Researchers measured InP (film, 2.3e+15 carriers per cm³, undoped, 3 um GSMBE layer, Hall, 300 K) and found that its electron mobility is 3870 cm²/(V s).